Values from experiment

Experiment gives Zn (polycrystal, hexagonal, derived from measured elastic moduli) a Poisson's ratio of 0.27. Experiment gives LiF (Fm-3m, polycrystal, NaCl structure, Voigt-Reuss-Hill average of single-crystal constants, 298 K) a Poisson's ratio of 0.216. Experiments find that Ni (293 K) has a Poisson's ratio of 0.306. Experiments find that GaSb (F-43m, sphalerite) has a Poisson's ratio of 0.3. Experiments find that TiBe12 (I4/mmm, D2b) has a Poisson's ratio of 0.099. Experiment gives Al2O3 (R-3c, α-Al2O3, Hill average of single-crystal constants, 298 K) a Poisson's ratio of 0.236. Experiment gives Si3N4 (ceramic, hot pressed, dense, 298 K) a Poisson's ratio of 0.22. Experiments find that Al (fcc) has a Poisson's ratio of 0.35. Experiments find that In (face-centered tetragonal) has a Poisson's ratio of 0.46. Experiments find that LiYF4 (I41/a) has a Poisson's ratio of 0.32. Experiments find that Al has a Poisson's ratio of 0.33. Experiment gives BaSnO3 (ceramic, cubic) a Poisson's ratio of 0.22.